Experimental results

[measured] W0.64N (P63/mmc, δ_H^III): unit cell = a = 2.87 Å, c = 11 Å